Laboratory data

## Cu9S5 (digenite)
Experimental results
unit cell: a = 27.85 Å

## BN (E phase (explosion phase), shock-synthesised, stabilised by several percent boron oxide)
Experimental results
unit cell: a = 11.14 Å, b = 8.06 Å, c = 7.4 Å